By experiment, one obtains for GdAlO3 (perovskite, approximate) a melting point of 2050 °C.
Measurements on Mg2Si yield a melting point of 1120 °C.
Measurements on Pt2Si (β, congruent) yield a melting point of 1100 °C.
Measurements on Tl yield a melting point of 303 °C.
Measurements on SiCl4 yield a melting point of -69 °C.
Measurements on Li3AsO4 yield a melting point of 1150 °C.
Measurements on Y (bcc) yield a melting point of 1520 °C.
Measurements on ZnBr2(H2O)3 yield a melting point of -5 °C.
Measurements on Ca2Nb2O7 (congruent) yield a melting point of 1580 °C.
By experiment, one obtains for W (fibre or wire) a melting point of 3410 °C.
By experiment, one obtains for Ga2Te3 (congruent) a melting point of 812 °C.
Measurements on TaB2 (P6/mmm, AlB2 type) yield a melting point of 3100 °C.
Measurements on Re (rounded to nearest 10 C) yield a melting point of 3200 °C.
By experiment, one obtains for Cu (in reducing atmosphere) a melting point of 1080 °C.
By experiment, one obtains for Ca (impure metal, not precisely determined) a melting point of 851 °C.
By experiment, one obtains for Cu2ZnGeS4 (incongruent) a melting point of 1110 °C.
By experiment, one obtains for RbBe2F5 a melting point of 462 °C.
By experiment, one obtains for WSi2 (tetragonal) a melting point of 2150 °C.
By experiment, one obtains for Ba2SiO4 a melting point of 1820 °C.
Measurements on AgPO3 yield a melting point of 482 °C.
By experiment, one obtains for P4O10 (orthorhombic I) a melting point of 580 °C.
Measurements on LaTl3 (Pm-3m, AuCu3 type) yield a melting point of 1050 °C.
Measurements on Hf (bcc) yield a melting point of 2230 °C.
By experiment, one obtains for ZrC (maximum melting point of the ZrC phase) a melting point of 3420 °C.